Measured properties

## Al2SiO5 (P-1, kyanite)
Measured results
density: 3.61 g/cm³

## ZrSiO4 (zircon, from specific gravity)
Measured results
density: 4.69 g/cm³

## CeBe13
Measured results
density: 3.041 g/cm³

## YSi2 (hexagonal)
Measured results
density: 4.265 g/cm³

## PbSe (theoretical (fully dense) density)
Measured results
density: 8.27 g/cm³

## LuF3 (Pnma, orthorhombic)
Measured results
density: 8.29 g/cm³

## Al6(PO4)2(PO3OH)2(OH)8(H2O)4 (planerite, triclinic, calculated from X-ray cell)
Measured results
density: 2.71 g/cm³

## NaMg3Cr5Fe(BO3)3Si6O18(OH)4 (R3m, chromdravite, calculated from cell)
Measured results
density: 3.38 g/cm³

## PbAl2(CO3)2(OH)4(H2O) (dundasite)
Measured results
density: 3.5 g/cm³

## EuBa2ZrO5.5 (Fm-3m)
Measured results
density: 6.76 g/cm³

## Hg4GeS6 (low-temperature monoclinic)
Measured results
density: 6.88 g/cm³

## Ca2(IO3)2(CrO4) (P21/c, dietzeite, calculated from measured cell)
Measured results
density: 3.61 g/cm³

## SiO2 (amorphous, silica glass)
Measured results
density: 2.205 g/cm³

## Li (initial density of shock-compression samples)
Measured results
density: 0.53 g/cm³

## Cu2FeSnS4 (stannite)
Measured results
density: 4.5 g/cm³

## Dy (298 K)
Measured results
density: 8.56 g/cm³

## Ag4Hg2GeSe6 (γ, orthorhombic, calculated from X-ray cell)
Measured results
density: 7.285 g/cm³

## Al2SiO4F2 (topaz, natural blue gem, specific gravity)
Measured results
density: 3.56 g/cm³

## EuB2O4 (Pbcn)
Measured results
density: 4.61 g/cm³

## Pb5Sb8S17 (C2/c, plagionite, calculated from unit cell)
Measured results
density: 5.57 g/cm³

## Be3Al2Si6O18 (beryl, synthetic emerald)
Measured results
density: 2.65 g/cm³

## Y3Al5O12 (Nd-doped, 1.4e20 per cm3, 294 K)
Measured results
density: 4.554 g/cm³

## BaTiO3 (theoretical (fully dense) density)
Measured results
density: 6.017 g/cm³

## Na2Ni8(CO3)6(OH)6(H2O)6 (P63, kambaldaite, calculated from unit cell)
Measured results
density: 3.193 g/cm³

## Mo2BC (Cmcm, from unit cell)
Measured results
density: 8.74 g/cm³

## Fe0.92O (wustite)
Measured results
density: 5.624 g/cm³

## K (bcc)
Measured results
density: 0.86 g/cm³

## Mg5(CO3)4(OH)2(H2O)4 (P21/c, hydromagnesite)
Measured results
density: 2.253 g/cm³

## BiSI (Pnma, 298 K)
Measured results
density: 6.87 g/cm³

## Pu (P21/m, α, X-ray density, 294 K)
Measured results
density: 19.816 g/cm³

## CaAl12O19
Measured results
density: 3.69 g/cm³

## Pb (Fm-3m, fcc, 293 K)
Measured results
density: 11.38 g/cm³